Reported measurements

- Se (for S, along c, 333 to 363 K): activation energy of diffusion (measured) 57.8 kJ/mol
- Ag (for Ni): activation energy of diffusion (measured) 230 kJ/mol
- Fe (for Hf, 1348 to 1613 K): activation energy of diffusion (measured) 473.1 kJ/mol
- Ni0.621Pd0.379 (chemical interdiffusion, for Ni, 900 to 1200 K): activation energy of diffusion (measured) 202.7 kJ/mol
- Zn (polycrystal, lattice self-diffusion, anisotropy about 10% between directions, for Zn): activation energy of diffusion (measured) 96 kJ/mol
- Fe (for V): activation energy of diffusion (measured) 242 kJ/mol
- Ti (beta, first of two exponential terms, for Ni, 1203 to 1923 K): activation energy of diffusion (measured) 124 kJ/mol
- Fe (γ, 0.2-0.7% C, for C, 1273 to 1473 K): activation energy of diffusion (measured) 131.8 kJ/mol
- Fe (Fm-3m, γ, interstitial diffusion, for N): activation energy of diffusion (measured) 146 kJ/mol
- Ge (for Ge): activation energy of diffusion (measured) 296.2 kJ/mol
- CeO1.92 (Fm-3m, fluorite, for O): activation energy of diffusion (measured) 50 kJ/mol
- Th (polycrystal, α, for Fe, 1238 to 1558 K): activation energy of diffusion (measured) 80.8 kJ/mol
- Co (chemical diffusion, dilute solute, for C, 1073 to 1673 K): activation energy of diffusion (measured) 153.7 kJ/mol
- Ti (dilute, for Si): activation energy of diffusion (measured) 105 kJ/mol
- W (volume diffusion, low Th concentration, for Th, 1993 to 2523 K): activation energy of diffusion (measured) 500 kJ/mol
- Zr (β, low-energy term of two-exponential fit, for Nb, 1155 to 2031 K): activation energy of diffusion (measured) 117 kJ/mol
- Al (dilute, for Si): activation energy of diffusion (measured) 136 kJ/mol
- Fe0.94Cr0.06 (polycrystal, for Cr, 1073 to 1673 K): activation energy of diffusion (measured) 237.4 kJ/mol
- UO2 (for Xe, 1338 to 1573 K): activation energy of diffusion (measured) 461.38 kJ/mol
- Fe (γ, for Fe, 1429 to 1623 K): activation energy of diffusion (measured) 268 kJ/mol
- Fe (α and δ, chemical diffusion, 1023-1173 K and 1673-1723 K, for S): activation energy of diffusion (measured) 202.6 kJ/mol
- Ta (for H, 91 to 200 K): activation energy of diffusion (measured) 3.86 kJ/mol
- Ni0.494Co0.506 (57Co tracer, for Co, 853 to 1253 K): activation energy of diffusion (measured) 254.1 kJ/mol
- Fe (α, self-diffusion, for Fe): activation energy of diffusion (measured) 280 kJ/mol